Measured properties

- CsMg0.99Co0.01Cl3 (fit below 160 K, along c): Curie-Weiss temperature (lab-measured) 0 K
- Mn3Zn0.3Co0.7N (Pm-3m, polycrystal, antiperovskite): Curie-Weiss temperature (lab-measured) -220 K
- MnSe (fcc Mn sublattice, approximate): Curie-Weiss temperature (lab-measured) -435 K
- CoO: Curie-Weiss temperature (lab-measured) -300 K